Eg(CeFe2Al10) = 0.06 eV.

For TlFeSe2, the bandgap is 0.68 eV.